Experimental results

[experimental] LiTaO3 (at 633 nm, 3m, r13, clamped (high frequency)): Pockels coefficient = 7 pm/V
[experimental] LiNbO3 (at 632.8 nm, r13, unclamped, congruent, 298 K): Pockels coefficient = 10 pm/V
[experimental] KH2PO4 (at 633 nm, tetragonal paraelectric, r63, unclamped, 298 K): Pockels coefficient = 10 pm/V
[experimental] LiNbO3 (trigonal (3m), r33, high frequency): Pockels coefficient = 31 pm/V
[experimental] LiTaO3 (r22, unclamped): Pockels coefficient = 1 pm/V
[experimental] BaB2O4 (beta, r22 (r_yyy), clamped): Pockels coefficient = 2.1 pm/V
[experimental] LiNbO3 (at 632.8 nm, 3m, r33, unclamped): Pockels coefficient = 31 pm/V
[experimental] LiTaO3 (at 3391.3 nm, r33, unclamped, 298 K): Pockels coefficient = 27 pm/V
[experimental] LiNbO3 (at 633 nm, r22, clamped, modulation 1 MHz to 1 THz): Pockels coefficient = 3.4 pm/V
[experimental] BaTiO3 (ferroelectric perovskite, 4mm, r13, clamped): Pockels coefficient = 8 pm/V
[experimental] LiTaO3 (trigonal (3m), r22, high frequency (clamped)): Pockels coefficient = 1 pm/V
[experimental] Pb0.88La0.12(Zr0.4Ti0.6)0.97O3 (ceramic, effective linear coefficient r_c, PLZT 12/40/60): Pockels coefficient = 120 pm/V